Experimental results

compound & method & unit cell \\
\hline
Rb2KC60 (fcc, sample No. 2 of same nominal composition) & experiment & a = 14.364 Å \\
MnZn7 (hexagonal) & experiment & a = 2.756 Å, c = 4.428 Å \\
FeS (polycrystal, troilite, 298 K) & experiment & a = 5.969 Å, c = 11.76 Å \\
Nd6MnGe2S14 (P63) & experiment & a = 10.13 Å, c = 5.76 Å \\